Laboratory data

Task: give the experimental result for Tb2(SO4)3 (for Tb, 293 to 673 K).
Answer: effective paramagnetic moment 9.66 μB

Task: give the experimental result for Rb2CrCl4 (for Cr).
Answer: effective paramagnetic moment 5.8 μB